compound, source, Young's modulus [GPa]
"MoSi2 (I4/mmm, polycrystal, C11b)", lab-measured, 440
Al2O3 (trigonal), lab-measured, 404.6
Al, lab-measured, 72.4
"Fe72.5Ga27.5 (Im-3m, A2, along [110])", lab-measured, 71.35
"ZnSe (polycrystal, 298 K)", lab-measured, 75
"SiO2 (amorphous, synthetic quartz glass)", lab-measured, 72.7
"Fe (whisker, along its axis)", lab-measured, 193.1
"W (polycrystal, annealed, 99.5 wt% W)", lab-measured, 415
"Si (printed as (111), along [111])", lab-measured, 190
LiF (listed for {011} crack plane), lab-measured, 123
Mg80Ni10Nd10 (amorphous), lab-measured, 33
B4C (reinforcing fibre), lab-measured, 483
"Cu (polycrystal, annealed wire, along wire axis, mixed [111] and [100] texture)", lab-measured, 92.39
"W (Im-3m, bcc, along [111])", lab-measured, 393
"SiC (F-43m, film, 3C, undoped, 297 K)", lab-measured, 448
"Al2O3 (polycrystal, corrected to zero porosity, 0.5 wt% metal impurities, 273 K)", lab-measured, 409
"Mg (P63/mmc, hcp)", lab-measured, 48
V2AlC (211 MAX phase), lab-measured, 283
"C (amorphous, film, a-C, vacuum arc deposited, 85-95% sp3)", lab-measured, 500
"Ti0.75Zr0.25NiSn (polycrystal, half-Heusler, hot-pressed)", lab-measured, 178.2
Ti3AlC2, lab-measured, 289
Au (298 K), lab-measured, 82.7
Ti2SC (polycrystal), lab-measured, 293
"Sm0.58Y0.42S (Fm-3m, polycrystal, NaCl type)", lab-measured, 91.36